Experimental results

As measured, Nd(NO3)3(H2O)6 (at 589 nm, middle principal value) is found to have a refractive index of 1.499. CaSiO3 (at 589 nm, wollastonite-Tc, greatest principal value) was studied experimentally, and its refractive index equals 1.632. As measured, Na (at 546 nm, solid) is found to have a refractive index of 0.047. Na2HAsO4(H2O)12 (at 589 nm, monoclinic) was studied experimentally, and its refractive index equals 1.4496. As measured, K2Mg(SO4)2(H2O)6 (at 656.3 nm, picromerite, middle principal value) is found to have a refractive index of 1.4607. CaAl2Si2O8 (at 589 nm, anorthite, mean index, crystalline phase in bone china) was studied experimentally, and its refractive index equals 1.58. NaCa2Mg5Si7BO22F2 (at 589 nm, fluor-boron-edenite, monoclinic amphibole, least principal value) was studied experimentally, and its refractive index equals 1.588. As measured, Na2SO4 (at 589 nm, IV, greatest principal value) is found to have a refractive index of 1.48. PbMoO4 (I41/a, at 3750 nm, in the basal plane) was studied experimentally, and its refractive index equals 2.2297. Si (at 458 nm) was studied experimentally, and its refractive index equals 4.633. Y3Al5O12 (at 1319 nm, YAG) was studied experimentally, and its refractive index equals 1.8135. LiAl6(Si7Al)O20(OH)10 (at 589 nm, lunijianlaite, greatest principal value) was studied experimentally, and its refractive index equals 1.587.